Reported measurements

[experimental] Ti (enthalpy of atomization at 298 K, 298 K): cohesive energy = 473 kJ/mol
[experimental] Ca (atomisation enthalpy at 298.15 K, 298.15 K): cohesive energy = 178 kJ/mol
[experimental] W (atomisation enthalpy at 298.15 K, 298.15 K): cohesive energy = 849 kJ/mol
[experimental] C (Fd-3m, diamond, approximate, sublimation enthalpy to monatomic gas): cohesive energy = 710 kJ/mol